Values from experiment

## InSb (F-43m, zincblende, light holes)
Measured results
hole mass: 0.018 m_e

## Si (single effective value)
Measured results
hole mass: 0.59 m_e

## InSb (F-43m, zincblende, heavy holes, 300 K)
Measured results
hole mass: 0.42 m_e

## C (diamond, heavy holes)
Measured results
hole mass: 0.67 m_e

## GaN (hexagonal, 300 K)
Measured results
hole mass: 0.54 m_e

## ZnSnSb2 (third valence band)
Measured results
hole mass: 0.25 m_e

## CuBr (from exciton shifts and reduced mass 0.23)
Measured results
hole mass: 1.3 m_e

## Ge (density-of-states, 300 K)
Measured results
hole mass: 0.35 m_e

## PbSe (Fm-3m, halite)
Measured results
hole mass: 0.34 m_e

## Si (transport (conductivity) effective mass, 298 K)
Measured results
hole mass: 0.39 m_e

## CdTe (zincblende)
Measured results
hole mass: 0.75 m_e

## GaSb (B along [111], classical mass from Luttinger parameters, heavy holes)
Measured results
hole mass: 0.43 m_e

## GaSb (heavy holes)
Measured results
hole mass: 0.39 m_e

## CdTe (along [111], heavy holes)
Measured results
hole mass: 0.98 m_e

## Ge (heavy holes, 298 K)
Measured results
hole mass: 0.28 m_e

## CdTe (along [110], light holes)
Measured results
hole mass: 0.12 m_e